Reported measurements

## LaMnO3 (perovskite, A-type, canted spins)
Measured results
magnetic order: antiferromagnetic

## SmRh4B4 (coexists with superconductivity)
Measured results
magnetic order: antiferromagnetic

## HoNi1.985Co0.015B2C (ferromagnetic ab planes stacked antiferromagnetically along c)
Measured results
magnetic order: antiferromagnetic

## Ti2O2.3F1.7 (P42/mnm, rutile)
Measured results
magnetic order: antiferromagnetic

## (NH4)2IrCl6
Measured results
magnetic order: antiferromagnetic

## ErAl (Pbcm)
Measured results
magnetic order: antiferromagnetic

## GdAl2 (cubic Laves)
Measured results
magnetic order: ferromagnetic

## Co0.08Cu0.92 (metastable solid solution)
Measured results
magnetic order: ferromagnetic